Values from experiment

In the laboratory, KH2PO4 (at 694.3 nm, orthorhombic, d32, phase below -150 C, relative to tetragonal KDP d36) shows a second-harmonic coefficient of 0.34 pm/V.

In the laboratory, InPS4 (at 1064 nm, tetragonal, d36) shows a second-harmonic coefficient of 20.5 pm/V.

According to lab measurements, LiNbO3 (at 1064 nm, d33, Li/Nb = 0.852, relative to quartz d11) has a second-harmonic coefficient of -27.5 pm/V.

In the laboratory, LiNbO3 (at 1064 nm, d22, congruent composition) shows a second-harmonic coefficient of 2.3 pm/V.

In the laboratory, KB5O8(H2O)4 (at 1064 nm, orthorhombic, d31) shows a second-harmonic coefficient of 0.0456 pm/V.

In the laboratory, BaTiO3 (at 1060 nm, crystal class 4mm, d15) shows a second-harmonic coefficient of 17.7 pm/V.

In the laboratory, NH4H2PO4 (at 1060 nm, d36 (zxy)) shows a second-harmonic coefficient of 0.56 pm/V.

According to lab measurements, KNbO3 (at 1064 nm, d33, mm2 phase) has a second-harmonic coefficient of -19.58 pm/V.

In the laboratory, KH2PO4 (d36, reference value) shows a second-harmonic coefficient of 0.39 pm/V.

According to lab measurements, LiB3O5 (d23 (= d34), principal dielectric axes) has a second-harmonic coefficient of 0.85 pm/V.

In the laboratory, BaB2O4 (R3c, β, d22) shows a second-harmonic coefficient of 2.3 pm/V.

According to lab measurements, Ba2NaNb5O15 (at 1064 nm, d32, measured relative to quartz d11) has a second-harmonic coefficient of 12 pm/V.

According to lab measurements, Ag3AsS3 (proustite, d22) has a second-harmonic coefficient of 22 pm/V.

According to lab measurements, Ba2NaNb5O15 (at 1064 nm, d31) has a second-harmonic coefficient of 12 pm/V.

In the laboratory, SiC (α, hexagonal, d31) shows a second-harmonic coefficient of 5 pm/V.

According to lab measurements, YCa4O(BO3)3 (d12) has a second-harmonic coefficient of 0.24 pm/V.

According to lab measurements, LiIO3 (at 1064 nm, d14 (123)) has a second-harmonic coefficient of 0.31 pm/V.

According to lab measurements, RbTiOAsO4 (at 1064.2 nm, d32) has a second-harmonic coefficient of 4.6 pm/V.

According to lab measurements, KH2PO4 (at 1060 nm, d36) has a second-harmonic coefficient of 0.5 pm/V.

In the laboratory, GaP (at 1064 nm, d36) shows a second-harmonic coefficient of 70.6 pm/V.

According to lab measurements, Nd0.3Gd1.7(MoO4)3 (at 1060 nm, d31) has a second-harmonic coefficient of -2.5 pm/V.

In the laboratory, ZnGeP2 (I-42d, at 1060 nm, d14) shows a second-harmonic coefficient of 75 pm/V.

According to lab measurements, KNbO3 (at 1060 nm, d31) has a second-harmonic coefficient of -12.9 pm/V.

In the laboratory, AlPO4 (at 1058.2 nm, trigonal, d11) shows a second-harmonic coefficient of 0.41 pm/V.